Measured properties

Researchers measured SnO2 (tetragonal, to orthorhombic, 1273 K) and found that its transition pressure is 162 kbar.
When BaRuO3 (9R, to 4H, 1273 K) is measured, the transition pressure is 15 kbar.
When K2Zn(CN)4 (II, to phase III, hausmannite-type tetragonally distorted spinel) is measured, the transition pressure is 14 kbar.
Researchers measured K (approximate; discontinuous resistance rise, probable 4s to 3d electronic transition, 77 K) and found that its transition pressure is 260 kbar.